KTa0.6Nb0.4O3 (film, at 30 GHz, 300 nm polycrystalline film on alumina) | experimental | static permittivity 366
TiO2 (P42/mnm, rutile, at 75 cm wavelength (about 400 MHz), in the basal plane) | experimental | static permittivity 89
KAlSi3O8 (microcline) | experimental | static permittivity 6.9
KClO4 (Pnma, orthorhombic) | experimental | static permittivity 5.9
BaCo1.2Ti1.2Fe9.6O19 (ceramic, M-type hexaferrite, real part at 10 MHz, sintered at 900 C, some porosity) | experimental | static permittivity 11
Ta2O5 (β, at 1 kHz, 292 K) | experimental | static permittivity 24
CdS (unclamped, at 10 kHz, along c, 298 K) | experimental | static permittivity 10
BaMg0.33333Ta0.66667O3 (cubic perovskite, at 10 kHz, 90 K) | experimental | static permittivity 26
BaTiO3 (ceramic, poled ceramic of density 5.55) | experimental | static permittivity 1200
KNbO3 (orthorhombic, eps33, clamped, along c, 298 K) | experimental | static permittivity 24
Sr(Gd0.5Ta0.5)O3 (ceramic, perovskite, microwave frequency) | experimental | static permittivity 30
KCN (Fm-3m, cubic, at 2 MHz) | experimental | static permittivity 6.2
Be3Al2Si6O18 (beryl, at audio frequency, in the basal plane, 293 K) | experimental | static permittivity 7
CdS | experimental | static permittivity 9.7
Al2O3 (sapphire, in the basal plane) | experimental | static permittivity 9.3
Ca3ZnTa2O9 (ceramic, at microwave frequency) | experimental | static permittivity 25